Experimental results

## InP (for P, 1177 to 1293 K)
Experimental results
activation energy of diffusion: 544 kJ/mol

## Zr0.9744Sn0.0256 (for Sn, 1273 to 1523 K)
Experimental results
activation energy of diffusion: 209 kJ/mol

## Ca2Mg5Si8O22(OH)2 (tremolite, diffusion of water, for H2O)
Experimental results
activation energy of diffusion: 163 kJ/mol

## Mg (P63/mmc, hcp, for Mg, along a, 775 to 906 K)
Experimental results
activation energy of diffusion: 138 kJ/mol

## CeO2 (for O, 1053 to 1503 K)
Experimental results
activation energy of diffusion: 90.73 kJ/mol

## Fe (Im-3m, bcc, self-diffusion, for Fe)
Experimental results
activation energy of diffusion: 251 kJ/mol

## U0.27Zr0.73 (polycrystal, for U, 1173 to 1338 K)
Experimental results
activation energy of diffusion: 160.8 kJ/mol

## MnPt3 (polycrystal, for Mn, 1026 to 1283 K)
Experimental results
activation energy of diffusion: 222 kJ/mol

## Fe (Im-3m, bcc, for C)
Experimental results
activation energy of diffusion: 80.3 kJ/mol

## SiO2 (amorphous, vitreous silica, neon-22, for Ne, 713 to 1258 K)
Experimental results
activation energy of diffusion: 47.4 kJ/mol

## TiO2 (representative literature value, for O)
Experimental results
activation energy of diffusion: 247 kJ/mol

## Fe (α, for Cr)
Experimental results
activation energy of diffusion: 240 kJ/mol

## SiO2 (amorphous, fused silica, molecular water permeation, for H2O, 573 to 1373 K)
Experimental results
activation energy of diffusion: 70 kJ/mol

## Fe (γ, for Ni)
Experimental results
activation energy of diffusion: 280 kJ/mol

## Ni (for H, 631 to 1726 K)
Experimental results
activation energy of diffusion: 40.5 kJ/mol

## Na0.4Ca0.6Al1.6Si2.4O8 (plagioclase, for Ca)
Experimental results
activation energy of diffusion: 313 kJ/mol

## Nb0.90U0.10 (polycrystal, for Nb, 1973 to 2173 K)
Experimental results
activation energy of diffusion: 421.2 kJ/mol

## Ni (for As, 1239 to 1634 K)
Experimental results
activation energy of diffusion: 251.8 kJ/mol

## Mg2SiO4 (forsterite, for Mg, 1573 to 1773 K)
Experimental results
activation energy of diffusion: 277 kJ/mol

## Si (for Li, 1073 to 1623 K)
Experimental results
activation energy of diffusion: 63.2 kJ/mol

## Ag (vacancy mechanism, for Au)
Experimental results
activation energy of diffusion: 191 kJ/mol

## Ag (for O, 680 to 1140 K)
Experimental results
activation energy of diffusion: 46.1 kJ/mol

## Al2O3 (self-diffusion, approximate, uncertainty 100 kJ/mol, for O)
Experimental results
activation energy of diffusion: 640 kJ/mol

## U (γ, for Mn, 1050 to 1350 K)
Experimental results
activation energy of diffusion: 58.2 kJ/mol